Values from experiment

## Al2(UO2)3(PO4)2(OH)6(H2O)10 (phuralumite, monoclinic)
Experimental results
unit cell: c = 9.428 Å

## CsN3 (II, cubic, 414 K)
Experimental results
unit cell: a = 4.53 Å

## Ni11As8 (maucherite)
Experimental results
unit cell: a = 6.868 Å, c = 21.8 Å

## TiS3 (monoclinic)
Experimental results
unit cell: a = 4.99 Å